TlGaSn₂Se₆ exhibits a band gap of around 1.86 eV. ZnGa₂Se₄ is a semiconductor whose band gap is 2.2 eV.